{"formula": "AgBr", "source": "measured", "bulk modulus [GPa]": 40.6}
{"formula": "MgAl2O4 (Pnma, calcium ferrite type, equation-of-state fit, K' fixed to 4)", "source": "measured", "bulk modulus [GPa]": 213}
{"formula": "NaBr", "source": "measured", "bulk modulus [GPa]": 20.9}
{"formula": "NaCl (adiabatic, 600 K)", "source": "measured", "bulk modulus [GPa]": 21.7}
{"formula": "Li (average of several measurements, 295 K)", "source": "measured", "bulk modulus [GPa]": 11.43}
{"formula": "PbMoO4 (wulfenite, adiabatic, 298 K)", "source": "measured", "bulk modulus [GPa]": 70.8}
{"formula": "Dy (hexagonal, adiabatic, from single-crystal elastic constants, Voigt average, 423 K)", "source": "measured", "bulk modulus [GPa]": 40.5}
{"formula": "Ne (solid, isothermal, 4 K)", "source": "measured", "bulk modulus [GPa]": 1}
{"formula": "Fe3Al2Si3O12 (Ia-3d, garnet, adiabatic, 298 K)", "source": "measured", "bulk modulus [GPa]": 176}
{"formula": "Al (99.99% purity, 293 K)", "source": "measured", "bulk modulus [GPa]": 75.5}
{"formula": "LiI (Fm-3m, rocksalt, isothermal, from compiled elastic constants, 298 K)", "source": "measured", "bulk modulus [GPa]": 17.27}
{"formula": "MnCl2", "source": "measured", "bulk modulus [GPa]": 17.8}